compound, source, refractive index
"Pb2SiO4 (at 589 nm, greatest principal value)", experimental, 2.18
"K(UO2)(AsO4)(H2O)4 (at 589 nm, abernathyite, in the basal plane)", experimental, 1.597
"Ca3Fe2(SiO4)3 (at 589 nm, andradite garnet)", experimental, 1.888
"K2Ca(VO3)4(H2O)7 (at 589 nm, orthorhombic, middle principal value)", experimental, 1.737
KF (at 589.3 nm), experimental, 1.36
"CaF2 (long-wavelength electronic limit n_inf, extrapolated)", experimental, 1.4278
"(CeO2)4(SO3)3(H2O)12 (at 589 nm, least principal value)", experimental, 1.616
"Pt(NH3)2(NO2)2 (at 589 nm, least principal value)", experimental, 1.531
"SiO2 (amorphous, film, LPCVD from SiH4 + O2 at 450 C, undensified)", experimental, 1.44
"TiO2 (I41/amd, at 589 nm, anatase, greatest principal value, 293 K)", experimental, 2.561
"NaHSO4 (at 589 nm, triclinic, middle principal value)", experimental, 1.46
ZnSe (at 10000 nm), experimental, 2.38
Fe(ClO4)2(H2O)6 (at 589 nm), experimental, 1.493
"SrS2O6(H2O)4 (at 656 nm, hexagonal, relative to air, in the basal plane)", experimental, 1.5266
"GaAs (at 1e+06 nm, at 300 GHz, partly sample-dependent)", experimental, 3.59
"Ca5(BO3)2SiO4 (at 589 nm, middle principal value)", experimental, 1.682